Laboratory data

[experimental] WC: microindentation hardness = 1499 kgf/mm²